composition	unit cell (experimental)
Sr10(CrO4)6(OH)2 (P63/m, apatite)	a = 9.98 Å, c = 7.4 Å
Ba0.9Sr0.1Fe2O4 (orthorhombic)	a = 18.964 Å, b = 5.381 Å, c = 8.465 Å
BaAlF5 (γ)	a = 5.258 Å, b = 9.73 Å, c = 7.37 Å
TmCrO3 (orthorhombic)	c = 7.5 Å
CaFe4O7 (R-3c, hexagonal)	a = 5.992 Å, c = 31.121 Å
NdSb (Fm-3m, NaCl type)	a = 6.322 Å
CsFeF3 (hexagonal perovskite)	a = 6.158 Å, c = 14.855 Å
BaNd2ZnO5 (I4/mcm)	a = 6.747 Å, c = 11.537 Å
KLiSO4 (H1_4 type)	a = 5.14 Å, c = 8.62 Å
TiFe (cubic)	a = 2.975 Å
Tl2CaFe(NO2)6 (J2_1 or related structure)	a = 10.3 Å
Y3Al2 (tetragonal, Zr3Al2 type)	a = 8.239 Å, c = 7.648 Å
K3Na(UO2)(CO3)3(H2O) (P-62c, grimselite)	a = 9.251 Å, c = 8.179 Å
Fe3O4 (low-temperature orthorhombic, below 120 K)	a = 5.91 Å
K0.996Ga1.038Sn0.963Se4 (β, monoclinic)	a = 7.49 Å, b = 12.578 Å, c = 18.306 Å
Sm2O3 (B-type)	a = 14.2 Å, b = 3.627 Å, c = 8.856 Å